Values from experiment

- Re (hexagonal): heat of fusion (measured) 33.5 kJ/mol
- PbBr2 (Pnma, C23): heat of fusion (measured) 18.5 kJ/mol
- Tl2S: heat of fusion (measured) 12 kJ/mol
- MgSO4 (orthorhombic): heat of fusion (measured) 14.6 kJ/mol
- KNCS (tetragonal): heat of fusion (measured) 10.46 kJ/mol
- Bi (trigonal): heat of fusion (measured) 11.05 kJ/mol
- Ar (ccp): heat of fusion (measured) 1.12 kJ/mol
- Al: heat of fusion (measured) 10.54 kJ/mol